composition, source, heat capacity [J/(mol K)]
CuSO4(H2O), measured, 134
Li (300 K), measured, 24.85